## HgS (vermilion)
Measured results
birefringence: 0.33

## Be3Al2Si6O18 (beryl, hydrothermal synthetic emerald, Cr-doped, contains water)
Measured results
birefringence: 0.006

## CaMg(CO3)2 (R-3, dolomite, average value for the natural mineral)
Measured results
birefringence: 0.179

## B2O3 (hexagonal)
Measured results
birefringence: 0.033